Values from experiment

Cu0.6Zn0.4Fe2O4 (Fd-3m, film, spinel, strained as-sputtered film, low Ar pressure, out-of-plane spacing, 298 K) was studied experimentally, and its unit cell equals a = 8.5 Å.
AuGa (B31) was studied experimentally, and its unit cell equals a = 6.38 Å, b = 6.25 Å, c = 3.41 Å.
As measured, Na2CdMnFe(PO4)3 (alluaudite type) is found to have a unit cell of a = 12.169 Å, b = 12.685 Å, c = 6.524 Å.
KGa(SO4)2(H2O)12 (Pa-3, α-alum) was studied experimentally, and its unit cell equals a = 12.22 Å.